Laboratory data

compound, source, cohesive energy [kJ/mol]
"Tc (atomisation enthalpy at 298 K, 298 K)", measured, 678
Ir (standard enthalpy of atomisation), measured, 665
Bi (standard enthalpy of atomisation), measured, 208
Zr (standard atomization enthalpy), measured, 611
"Cu (standard enthalpy of atomization, 298 K)", measured, 337
"Eu (enthalpy of formation of the gas at 298 K, 298 K)", measured, 175.3
La (enthalpy of sublimation), measured, 431
"Dy (atomisation enthalpy at 298 K from standard-state element, 298 K)", measured, 290.4
"W (standard sublimation enthalpy, 298 K)", measured, 851
"Tc (sublimation enthalpy to monatomic gas at 298 K, 298 K)", measured, 678
"Te (enthalpy of atomisation at 298.15 K, 298.15 K)", measured, 196.7
"Er (atomisation enthalpy at 298 K from standard-state element, 298 K)", measured, 316.4
Pr (heat of atomisation), measured, 356
"Li (heat of atomization at 298 K, 298 K)", measured, 156
Sm (sublimation enthalpy), measured, 205
"Pd (Fm-3m, fcc, sublimation enthalpy at 298 K, 298 K)", measured, 378.2
Hf (standard enthalpy of atomization), measured, 621
Ag (fcc), measured, 286
"MgO (enthalpy of atomization at 25 C, 298 K)", measured, 1000
"Tm (enthalpy of atomisation at 298.15 K, 298.15 K)", measured, 232.2
"Ge (enthalpy of atomisation at 298 K, not 0 K, 298 K)", measured, 374.5
"Ar (solid, atomization enthalpy at 0 K, 0 K)", measured, 7.7
"K (sublimation enthalpy at 298 K, 298 K)", measured, 89
MgO, measured, 993
Cs (standard enthalpy of atomization), measured, 76.5
"Na (enthalpy of atomisation at 298.15 K, 298 K)", measured, 108.43
"Cs (Im-3m, bcc)", measured, 79.97
Sm, measured, 203
"Ni (standard enthalpy of vaporization to monatomic gas at 298 K, 298 K)", measured, 430
"Li (enthalpy of atomization from standard state, 298 K)", measured, 159
MgO (standard enthalpy of atomisation), measured, 998.5
"Pd (atomisation enthalpy at 298 K, 298 K)", measured, 377